Laboratory data

In the laboratory, Cr (enthalpy of formation of gaseous atoms at 298 K, 298 K) shows a cohesive energy of 95 kcal/mol.
According to lab measurements, V (heat of atomization) has a cohesive energy of 123.2 kcal/mol.
In the laboratory, K (298 K) shows a cohesive energy of 21 kcal/mol.
According to lab measurements, Pr (heat of vaporization at 0 K) has a cohesive energy of 85.3 kcal/mol.
In the laboratory, Tl (heat of formation of gaseous atoms) shows a cohesive energy of 43 kcal/mol.
According to lab measurements, SiO2 (atomization energy per formula unit) has a cohesive energy of 445.8 kcal/mol.
According to lab measurements, Ge (enthalpy of atomisation at 298 K, 298 K) has a cohesive energy of 89.5 kcal/mol.
According to lab measurements, Fe (sublimation energy to atomic vapour) has a cohesive energy of 96.68 kcal/mol.
In the laboratory, Cs (heat of sublimation, 0 K) shows a cohesive energy of 18.8 kcal/mol.
According to lab measurements, Sb has a cohesive energy of 62 kcal/mol.
In the laboratory, Cs (enthalpy of atomization at 298.15 K, 298 K) shows a cohesive energy of 18.7 kcal/mol.
In the laboratory, Mo (enthalpy of formation of gaseous atoms at 298 K, 298 K) shows a cohesive energy of 157 kcal/mol.
In the laboratory, TlCl (298 K) shows a cohesive energy of 117.5 kcal/mol.
In the laboratory, CaF2 (total bonding energy per mole of formula units) shows a cohesive energy of 370 kcal/mol.
According to lab measurements, Mo (sublimation enthalpy) has a cohesive energy of 158 kcal/mol.
According to lab measurements, Rh (enthalpy of sublimation) has a cohesive energy of 132.7 kcal/mol.